{"formula": "Li (Im-3m, bcc, for Zn, 330 to 446 K)", "source": "lab-measured", "activation energy of diffusion [kcal/mol]": 12.98}
{"formula": "Ni (Fm-3m, fcc, for Mg, 1273 to 1573 K)", "source": "lab-measured", "activation energy of diffusion [kcal/mol]": 56}
{"formula": "Ag0.9851Pd0.0149 (for Ag, 988 to 1215 K)", "source": "lab-measured", "activation energy of diffusion [kcal/mol]": 43.7}
{"formula": "La (polycrystal, γ, for La, 1140 to 1170 K)", "source": "lab-measured", "activation energy of diffusion [kcal/mol]": 24.5}
{"formula": "Fe (polycrystal, γ, for P, 1223 to 1473 K)", "source": "lab-measured", "activation energy of diffusion [kcal/mol]": 43.7}
{"formula": "V (polycrystal, for N, 408 to 553 K)", "source": "lab-measured", "activation energy of diffusion [kcal/mol]": 34.06}
{"formula": "Zr (α, chemical diffusion, for N, 1623 to 2023 K)", "source": "lab-measured", "activation energy of diffusion [kcal/mol]": 57}
{"formula": "Cu (for Tl)", "source": "lab-measured", "activation energy of diffusion [kcal/mol]": 43}
{"formula": "Ti (Im-3m, β, for Ti, 1173 to 1573 K)", "source": "lab-measured", "activation energy of diffusion [kcal/mol]": 28.6}
{"formula": "Ta (self-diffusion, high-temperature data, for Ta)", "source": "lab-measured", "activation energy of diffusion [kcal/mol]": 100.4}
{"formula": "Fe (Fm-3m, γ (fcc), dilute, for N, 1223 to 1623 K)", "source": "lab-measured", "activation energy of diffusion [kcal/mol]": 40.26}
{"formula": "SnZn2O4 (spinel, for Sn)", "source": "lab-measured", "activation energy of diffusion [kcal/mol]": 109}
{"formula": "Al (for H, 633 to 873 K)", "source": "lab-measured", "activation energy of diffusion [kcal/mol]": 9.78}
{"formula": "Ag0.48Mg0.52 (Pm-3m, B2, for Ag, 773 to 973 K)", "source": "lab-measured", "activation energy of diffusion [kcal/mol]": 38}
{"formula": "Pd0.6Ag0.4 (foil not annealed, for D)", "source": "lab-measured", "activation energy of diffusion [kcal/mol]": 6.4}
{"formula": "Cu (Cu alloy with 0-28.6 at% Zn, for Zn, 914 to 1157 K)", "source": "lab-measured", "activation energy of diffusion [kcal/mol]": 42}
{"formula": "U (γ, chemical diffusion, dilute, for Ba, 1123 to 1313 K)", "source": "lab-measured", "activation energy of diffusion [kcal/mol]": 40.8}
{"formula": "Mg1.86Fe0.14SiO4 (olivine, olivine with 93% forsterite, for Ni, along c, 1422 to 1507 K)", "source": "lab-measured", "activation energy of diffusion [kcal/mol]": 46}
{"formula": "Ir0.03W0.97 (α, interdiffusion; nonlinear Arrhenius plot, highest temperatures only, for Ir)", "source": "lab-measured", "activation energy of diffusion [kcal/mol]": 170}
{"formula": "UO2 (ceramic, plate, 97% dense, annealed in H2/He, apparent, for Xe, 1073 to 1573 K)", "source": "lab-measured", "activation energy of diffusion [kcal/mol]": 72}
{"formula": "Nb0.8475Zr0.1525 (for Nb)", "source": "lab-measured", "activation energy of diffusion [kcal/mol]": 89}
{"formula": "Co0.6964Ni0.301Si0.0026 (for Co, 1045 to 1172 K)", "source": "lab-measured", "activation energy of diffusion [kcal/mol]": 68.6}
{"formula": "Mo (for N)", "source": "lab-measured", "activation energy of diffusion [kcal/mol]": 25.1}
{"formula": "Fe (Fm-3m, polycrystal, γ, for Mn, 1193 to 1553 K)", "source": "lab-measured", "activation energy of diffusion [kcal/mol]": 62.5}
{"formula": "Li (polycrystal, purity listed as 92.5%, for In, 353 to 448 K)", "source": "lab-measured", "activation energy of diffusion [kcal/mol]": 15.87}
{"formula": "Ti (polycrystal, β, for C, 1373 to 1873 K)", "source": "lab-measured", "activation energy of diffusion [kcal/mol]": 20}
{"formula": "Ti (polycrystal, β, first of two Arrhenius terms, for Cr, 1223 to 1873 K)", "source": "lab-measured", "activation energy of diffusion [kcal/mol]": 35.1}
{"formula": "Mg2SiO4 (forsterite, for O, along b)", "source": "lab-measured", "activation energy of diffusion [kcal/mol]": 89}
{"formula": "Fe (fcc, for Fe)", "source": "lab-measured", "activation energy of diffusion [kcal/mol]": 67.9}
{"formula": "Ag (polycrystal, volume diffusion, high temperatures above about 700 C, for Ag)", "source": "lab-measured", "activation energy of diffusion [kcal/mol]": 45.95}
{"formula": "Ti (P63/mmc, α, H2 at 760 mm Hg, for H, 773 to 1097 K)", "source": "lab-measured", "activation energy of diffusion [kcal/mol]": 12.4}
{"formula": "SiO2 (amorphous, silica glass, for O2, 1223 to 1353 K)", "source": "lab-measured", "activation energy of diffusion [kcal/mol]": 27}